Experimental results

| formula | bond length [Å], measured |
|---|---|
| Pd4S (P-421c, tetragonal, Pd4Se type, for Pd-S) | 2.34 |
| InAs (F-43m, zincblende, from lattice constant, for In-As, 291 K) | 2.621 |
| Y3Ga5O12 (Ia-3d, garnet, longer of two Y-O distances, for Y-O) | 2.4277 |
| CrI2 (monoclinic, four short bonds of 4+2 coordination, for Cr-I) | 2.74 |
| MnP4 (triclinic 6-layer (6L), metal-metal pair distance, one of two kinds, for Mn-Mn) | 2.963 |
| Sn (I41/amd, β-Sn, four nearest neighbours; two more at 318 pm, for Sn-Sn) | 3.02 |
| Y0.8Pr0.2Ba2Cu3O7 (orthorhombic, Cu(2)-O(1) bond, for Cu-O) | 2.295 |
| PbTe (for Pb-Te) | 3.2 |